KP15 is known to have an energy gap of 1.8 eV. KC3 is a metal, with no energy gap.